When FeB (1 N load, 298 K) is measured, the microindentation hardness is 18.6 GPa.
Researchers measured Cr2B (load 0.5 N, 298 K) and found that its microindentation hardness is 13.2 GPa.
When AlN (ceramic) is measured, the microindentation hardness is 18 GPa.
When ZnO (load 0.49 N) is measured, the microindentation hardness is 3.15 GPa.